Reported measurements

Task: give the experimental result for NH4N3 (solid).
Answer: melting point 433 K

Task: give the experimental result for CsBe2Cl5 (congruent).
Answer: melting point 587 K

Q: What melting point has been measured for TiB2?
A: 3500 K.

Task: give the experimental result for NaAlSi3O8 (albite, approximate, rounded value).
Answer: melting point 1400 K

Task: give the experimental result for ThO2.
Answer: melting point 3590 K

Q: What melting point has been measured for CaF2 (β)?
A: 1690 K.

Task: give the experimental result for LiH (approximate value).
Answer: melting point 960 K

Task: give the experimental result for Yb2O3 (cubic).
Answer: melting point 2640 K

Task: give the experimental result for NOF3 (solid).
Answer: melting point 112 K

Task: give the experimental result for Ba(OH)2.
Answer: melting point 681 K

Task: give the experimental result for H (solid).
Answer: melting point 14 K

Q: What melting point has been measured for Pb (temperature on IPTS-68 scale)?
A: 601 K.

Q: What melting point has been measured for FeCl3 (FeCl3 type)?
A: 581 K.

Task: give the experimental result for SiO2.
Answer: melting point 1990 K

Task: give the experimental result for Zn (freezing point, IPTS-68 assigned value).
Answer: melting point 693 K

Task: give the experimental result for U0.8Pu0.2O2 (solidus).
Answer: melting point 3020 K